Experimental results

compound & method & Curie temperature [K] \\
\hline
Gd0.23Fe0.77 (amorphous, film) & experiment & 500 \\
La(Fe0.9Si0.1)13B0.3 (Fm-3c, NaZn13 type) & experiment & 201 \\
La0.31Fe0.69 (amorphous, film, approximate) & experiment & 275 \\
Dy0.2Er0.8Al2 (in a field of 19 kOe) & experiment & 31 \\